Experimental results

## Ge ((111) face, diamond, shear on (111) plane)
Lab-measured results
shear modulus: 49.4 GPa

## Au
Lab-measured results
shear modulus: 28 GPa

## ZnAl2O4 (Fd-3m, gahnite, Voigt-Reuss-Hill average)
Lab-measured results
shear modulus: 95.1 GPa

## SrTiO3 (Pm-3m, perovskite, cubic, Hill average of single-crystal constants, 298 K)
Lab-measured results
shear modulus: 116.78 GPa